RuS2 (Pa-3, pyrite) by measurement -> unit cell a = 5.609 Å